Values from experiment

[measured] B (α, direct): band gap = 2.0 eV
[measured] Bi2S3 (direct, bulk): band gap = 1.3 eV
[measured] GaP: band gap = 2.24 eV
[measured] GaP (indirect, X valley, 300 K): band gap = 2.26 eV
[measured] Rb2Hg3Sn2S8: band gap = 2.4 eV
[measured] Ag3SbS3 (thermal gap from intrinsic conductivity, conductivity vs temperature): band gap = 1.77 eV
[measured] CuGaSe2 (approximate): band gap = 1.7 eV
[measured] CdS (film, electrodeposited, annealed): band gap = 2.52 eV
[measured] CuInSe2 (I-42d, chalcopyrite, direct): band gap = 1.06 eV
[measured] C (Fd-3m, film, diamond, CVD diamond, CVD): band gap = 5.45 eV
[measured] ZnS (F-43m, zincblende, low temperature, from optical absorption edge): band gap = 3.84 eV
[measured] SiO2: band gap = 10.0 eV
[measured] KBr: band gap = 7.5 eV
[measured] Bi4B2O9: band gap = 3.02 eV
[measured] MoSe2 (8 nm thick flake, from sum of Schottky barriers, FET transfer characteristics): band gap = 1.04 eV
[measured] Bi4Ge3O12 (eulytite, approximate, 298 K): band gap = 4.1 eV
[measured] Hg3S2I2 (indirect): band gap = 2.25 eV
[measured] EuS (Fm-3m, NaCl type, 4f to 5d(t2g) conduction band): band gap = 1.65 eV
[measured] ZnO (bulk reference value, 295 K): band gap = 3.37 eV
[measured] BaB2O4 (β, direct, 298 K): band gap = 6.2 eV
[measured] Mg2Sn (0 K): band gap = 0.36 eV
[measured] GaAs (direct, Varshni fit extrapolated to 0 K, photoreflectance, 0 K): band gap = 1.51 eV
[measured] Sn2P2Se6: band gap = 1.73 eV
[measured] Cu2O: band gap = 2.2 eV
[measured] SnS2 (P-3m1, CdI2 type, indirect, allowed transitions, optical absorption, 300 K): band gap = 2.21 eV
[measured] LaMnPO (approximate): band gap = 1.0 eV
[measured] Te3Cl2 (direct, optical absorption, 300 K): band gap = 1.52 eV
[measured] AlN (P63mc, wurtzite, direct; from excitonic edge, assuming 75 meV exciton binding energy, optical absorption, 300 K): band gap = 6.28 eV
[measured] CuInS2 (chalcopyrite): band gap = 1.53 eV
[measured] Hg0.8Cd0.2Te (1.6 K): band gap = 0.06 eV
[measured] GaN (P63mc, film, wurtzite, A valence band, strain-free, exciton energy plus binding energy, photoreflectance, 10 K): band gap = 3.5 eV
[measured] LiCl (Fm-3m, rock-salt, approximate): band gap = 10.0 eV